Laboratory data

compound	bond length (experimental) [Å]
NbSe3 (Se-Se pair in type III chain, for Se-Se)	2.37
Mg2RuH6 (for Ru-H)	1.67
H2O (hexagonal ice, hydrogen-bonded O...O neighbour distance, for O-O)	2.76
FeNb3S6 (P6322, ordered 2s-NbS2 type, Nb(2) site, shorter of two, for Nb-S)	2.46
Cr3C2 (orthorhombic, shortest Cr-Cr distance, for Cr-Cr)	2.487
HgSb4S8 (C2/c, livingstonite, for S-S)	2.06
ThAl (C2221, ThAl type, for Al-Al)	2.46
BaSi2O5 (Pnma, sanbornite, shortest Si-O distance, to non-bridging O, for Si-O)	1.6
LiOH(H2O) (mean over LiO4 tetrahedron, for Li-O)	1.97
CuF2 (P21/c, monoclinic, distorted rutile, four nearest F, square planar, for Cu-F)	1.93
ZrF4 (eight-coordinate Zr, antiprism, for Zr-F)	2.11
SrNaP3O9(H2O)3 (terminal O, for P-O)	1.48
(NH4)2Te(S2O3)2 (P21/c, monoclinic, mean, terminal sulfur, for S-O)	1.43
In2NiS4 (Fd-3m, spinel, for In-S)	2.53
Li2SiO3 (Cmc21, bridging O, for Si-O)	1.68
C (tetrahedrally bonded form, for C-C)	1.54